| composition | elastic constant C33 [GPa], experimental |
|---|---|
| Fe2SiO4 (fayalite (olivine), adiabatic, recommended from several dynamic techniques, 298 K) | 232 |
| HIO3 (293 K) | 43.6 |